Bandgap
- CsGeI3: 1.6 eV
- Cs3Sb2Br9: 2.36 eV